Reported measurements

## Gd1.2Mo6Se8 (R-3, powder, Chevrel, hexagonal cell, 300 K)
Lab-measured results
unit cell: c = 11.86 Å

## Y3Ga5O12 (Ia-3d, cubic)
Lab-measured results
unit cell: a = 12.277 Å